Values from experiment

compound	magnetic order (experimental)
Ba2LaRuO6 (double perovskite, type III)	antiferromagnetic
VOCl (Pmmn, FeOCl type)	antiferromagnetic
Er (spiral antiferromagnetic at higher temperature)	ferromagnetic
PdPtF6 (R-3, LiSbF6 type)	ferromagnetic
Ni (99% pure)	ferromagnetic
ErSi (Cmcm, CrB type)	antiferromagnetic
La2CuMnO6 (double perovskite, rock salt B-site order)	ferromagnetic
Y2Ni17	ferromagnetic
Ba0.5Eu0.5TiO3 (perovskite)	antiferromagnetic
HoSb (Type II)	antiferromagnetic
GaFeO3 (orthorhombic, with Ga/Fe cation site disorder)	ferrimagnetic
Co2FeSi (Fm-3m, L2_1 Heusler)	ferromagnetic
Mg0.075Mn0.925TiO3	antiferromagnetic
La0.2Sm0.6Lu1.6Ca0.6Ge0.6Fe4.4O12 (Ia-3d, film, garnet)	ferrimagnetic
MnS (f.c.c.)	antiferromagnetic
EuO (conducting sample)	ferromagnetic
ErFeO3 (Pnma, perovskite-type, low temperature; G-mode Fe or Cr spins, C-mode Er spins)	antiferromagnetic
CeSb (Fm-3m, NaCl structure, type-IA)	antiferromagnetic
Tb6Mn23	ferrimagnetic
CoMn2O4 (tetragonal spinel (c/a > 1), Yafet-Kittel canted, details ambiguous)	ferrimagnetic
Tb0.95Y0.05Co3B2 (canted)	ferrimagnetic
Fe2O3 (R-3c, α, hematite, corundum structure, weakly ferromagnetic (canted) above Morin transition)	antiferromagnetic
GdVO4	antiferromagnetic
CoMn1.05V0.95Al (hysteresis seen at 300 K)	ferromagnetic